- ClF3 (monoclinic, 173 K): unit cell (measured) a = 8.051 Å, b = 4.401 Å, c = 14.612 Å
- CrRh2Te4 (Cr3S4 type, 298 K): unit cell (measured) c = 11.4 Å
- Ge (diamond): unit cell (measured) a = 5.657 Å
- MoCoSi (P63/mmc, MgZn2 type): unit cell (measured) a = 4.745 Å
- Al1.7N0.3O2.1 (γ, 30 mol% AlN): unit cell (measured) a = 7.938 Å
- CaTh(PO4)2 (brabantite): unit cell (measured) a = 6.726 Å, b = 6.933 Å, c = 6.447 Å
- Li0.76Cu0.24NbO3 (R3c, powder, LiNbO3 type): unit cell (measured) a = 5.168 Å, c = 13.89 Å
- ThHg3 (hexagonal close-packed): unit cell (measured) a = 3.361 Å, c = 4.905 Å